Reported measurements

When Na2Mg3Fe2Si8O22(OH)2 (magnesioriebeckite) is measured, the unit cell is a = 9.79 Å, b = 18.12 Å, c = 5.28 Å. Researchers measured Al2S3 (γ, ordered-vacancy wurtzite type, trigonal) and found that its unit cell is a = 6.47 Å, c = 17.26 Å. When BaFe2Al2(PO4)3(OH)3 (kulanite) is measured, the unit cell is a = 9.032 Å, b = 12.119 Å, c = 4.936 Å. Researchers measured LaNi0.75Mo0.25O3 (Fm-3m, cubic, doubled perovskite cell, printed as 2a) and found that its unit cell is a = 7.868 Å. When Pb2SeO5 (monoclinic) is measured, the unit cell is a = 13.94 Å, b = 5.78 Å, c = 7.25 Å. Researchers measured Al0.3CuFeCrNi2 (Fm-3m, polycrystal, fcc) and found that its unit cell is a = 3.589 Å. Researchers measured Ir5Mg2P0.7B2 (P4/mbm) and found that its unit cell is a = 9.286 Å, c = 2.9 Å. Researchers measured GdAu2Si2 (I4/mmm, powder, ThCr2Si2 type) and found that its unit cell is c = 10.159 Å. Researchers measured LaVO3 (pseudocubic doubled cell, Z = 8, 523 K) and found that its unit cell is a = 7.867 Å. Researchers measured ZnIn2S4 (polytype with 12 S layers per cell, 49.4 mol% ZnS by microprobe) and found that its unit cell is a = 3.85 Å, c = 36.9 Å. When Ge2Sb2Te5 (trigonal) is measured, the unit cell is a = 4.224 Å. When S (α) is measured, the unit cell is a = 10.46 Å, b = 12.88 Å, c = 24.48 Å. When Mn2O3 (orthorhombically distorted bixbyite, Pcab setting, 298 K) is measured, the unit cell is a = 9.414 Å. Researchers measured Li4B2O5 (β, 153 K) and found that its unit cell is a = 10.227 Å, b = 4.699 Å, c = 8.786 Å. Researchers measured ScMgAlO4 (R-3m) and found that its unit cell is a = 3.246 Å, c = 25.195 Å. When UPd2Si2 (I4/mmm, ThCr2Si2 type) is measured, the unit cell is a = 4.089 Å, c = 10.051 Å. When Pt2F6 (R-3, LiSbF6 type) is measured, the unit cell is a = 5.04 Å, c = 14.23 Å. Researchers measured Na16Ca16Al48Si72O240(H2O)64 (mesolite) and found that its unit cell is b = 56.65 Å. When Ti5P3 (P63/mcm, powder, Mn5Si3 type) is measured, the unit cell is a = 7.23 Å, c = 5.095 Å. Researchers measured K2NaPdF6 (Fm-3m, cubic, high-temperature form, above about 318 K) and found that its unit cell is a = 8.4 Å. Researchers measured XeF2 (solid) and found that its unit cell is a = 4.32 Å, c = 7.02 Å. When Ti2Be17 (R-3m, α, Nb2Be17 type) is measured, the unit cell is a = 7.4 Å. When CuU3O10 (preliminary, monoclinic cell, beta about 91 deg) is measured, the unit cell is a = 7.575 Å, b = 6.473 Å, c = 16.679 Å. Researchers measured Mg2Na3P5O16 and found that its unit cell is a = 18.617 Å, b = 6.844 Å, c = 5.174 Å.